Measured properties

Ba2Sm4Ti9O26 (ceramic, microwave frequency) | experimental | static permittivity 78
AgTa0.57Nb0.43O3 (ceramic, microwave frequency) | experimental | static permittivity 380
Si (high-purity, at 0.03 GHz, 77 K) | experimental | static permittivity 12
KNbO3 (orthorhombic mm2, constant stress (unclamped), along c) | experimental | static permittivity 44
Ba4.5Nd7Bi2Ti18O54 (ceramic, microwave frequency) | experimental | static permittivity 112
PbZrO3 (ceramic, 2 mol% CeO2 doped, excess PbO, near 450 MHz, approximate) | experimental | static permittivity 110
SiO2 (quartz, in the basal plane, 293 K) | experimental | static permittivity 4.4
LiNbO3 (unclamped, along a) | experimental | static permittivity 80
KAlSi2O6 (leucite) | experimental | static permittivity 6.8
Ba0.7Sr0.3TiO3 (ceramic, at microwave frequency) | experimental | static permittivity 2850
GaP (298 K) | experimental | static permittivity 11
SiC (alpha, wurtzite, 300 K) | experimental | static permittivity 10
AlN (298 K) | experimental | static permittivity 8.8
K0.25Na0.75NbO3 (orthorhombic, pseudocubic direction, unpoled, along [110], 298 K) | experimental | static permittivity 423
NaVO3 (along c) | experimental | static permittivity 17
Sr2Nb2O7 (at 100 kHz) | experimental | static permittivity 42